Reported measurements

[lab-measured] Mo0.60Re0.395 (composition approximate): superconducting temperature = 11 K
[lab-measured] IrSi3Th (tI10): superconducting temperature = 1.8 K